By experiment, one obtains for Se (P3121, α (trigonal, metallic), average coefficient above room temperature, in the basal plane) a linear thermal expansion coefficient of 75 10⁻⁶/K.
By experiment, one obtains for GaAs (298 K) a linear thermal expansion coefficient of 6 10⁻⁶/K.
Measurements on Sc2(MoO4)3 yield a linear thermal expansion coefficient of -5.62 10⁻⁶/K.
Measurements on Sn (Fd-3m, gray tin, approximate value, 300 K) yield a linear thermal expansion coefficient of 5.5 10⁻⁶/K.
By experiment, one obtains for Fe2(MoO4)3 (orthorhombic Sc2(WO4)3 type, along b, 823 to 1023 K) a linear thermal expansion coefficient of 7.35 10⁻⁶/K.
By experiment, one obtains for Al2O3 (ruby, Cr-doped laser rod) a linear thermal expansion coefficient of 5.8 10⁻⁶/K.
By experiment, one obtains for LiNbO3 (trigonal, in the basal plane, 298 K) a linear thermal expansion coefficient of 15 10⁻⁶/K.
By experiment, one obtains for Ru0.42Al0.2Cr0.38 (Pm-3m, polycrystal, B2, 298 to 1523 K) a linear thermal expansion coefficient of 11.8 10⁻⁶/K.
By experiment, one obtains for Zn (in the basal plane, 283 K) a linear thermal expansion coefficient of 12.19 10⁻⁶/K.
Measurements on NaCl (100 to 600 K) yield a linear thermal expansion coefficient of 40.7 10⁻⁶/K.
Measurements on Cu (polycrystal, commercially pure, 293 to 473 K) yield a linear thermal expansion coefficient of 17.28 10⁻⁶/K.
Measurements on Nd (1000 K) yield a linear thermal expansion coefficient of 11 10⁻⁶/K.
By experiment, one obtains for Ga2Se3 (400 K) a linear thermal expansion coefficient of 9.3 10⁻⁶/K.
By experiment, one obtains for PbTe (Fm-3m, rock salt, 77 to 300 K) a linear thermal expansion coefficient of 19.7 10⁻⁶/K.
By experiment, one obtains for CoMn2O4 (298 to 1073 K) a linear thermal expansion coefficient of 7 10⁻⁶/K.
Measurements on LaSrGaO4 (I4/mmm, K2NiF4 type) yield a linear thermal expansion coefficient of 10.1 10⁻⁶/K.
Measurements on Fe0.879Si0.121 (6.5 wt% Si alloy, 423 K) yield a linear thermal expansion coefficient of 11.6 10⁻⁶/K.
By experiment, one obtains for NaEr(MoO4)2 (I41/a, ceramic, tetragonal, mean linear, approximate, porous ceramic 56.35% dense) a linear thermal expansion coefficient of 11.73 10⁻⁶/K.
By experiment, one obtains for Cd (P63/mmc, hcp, 100 K) a linear thermal expansion coefficient of 26.7 10⁻⁶/K.
By experiment, one obtains for Zr0.5Fe0.5V1.5Mo0.5O7 (ceramic, 420 to 700 K) a linear thermal expansion coefficient of 1.65 10⁻⁶/K.
By experiment, one obtains for Al2TiO5 (orthorhombic, along a) a linear thermal expansion coefficient of 9.51 10⁻⁶/K.
By experiment, one obtains for Ca0.15Fe0.85SiO3 (pyroxene, along a, 297 to 773 K) a linear thermal expansion coefficient of 18.9 10⁻⁶/K.
By experiment, one obtains for Mo (99.95% pure, 273 K) a linear thermal expansion coefficient of 5.09 10⁻⁶/K.
By experiment, one obtains for Zn (hcp, 298 K) a linear thermal expansion coefficient of 29.7 10⁻⁶/K.
By experiment, one obtains for MgO (cubic, 273 to 1273 K) a linear thermal expansion coefficient of 13.9 10⁻⁶/K.
By experiment, one obtains for UO2 (mean linear coefficient, 273 to 1273 K) a linear thermal expansion coefficient of 10 10⁻⁶/K.
By experiment, one obtains for Ti (99.0% purity, 293 to 922 K) a linear thermal expansion coefficient of 10.1 10⁻⁶/K.
By experiment, one obtains for Ni2P (300 to 1073 K) a linear thermal expansion coefficient of 15.05 10⁻⁶/K.
By experiment, one obtains for Pt0.8Ir0.2 (673 K) a linear thermal expansion coefficient of 9.4 10⁻⁶/K.
By experiment, one obtains for S (orthorhombic, 298 K) a linear thermal expansion coefficient of 74 10⁻⁶/K.
Measurements on SiO2 (amorphous, vitreous silica, 8 K) yield a linear thermal expansion coefficient of -0.143 10⁻⁶/K.
Measurements on Al2O3 (ceramic, α, grain size 80 nm) yield a linear thermal expansion coefficient of 9.3 10⁻⁶/K.